Measured properties

compound, source, refractive index
"PbSiO3 (at 589 nm, alamosite, greatest principal value)", experimental, 1.968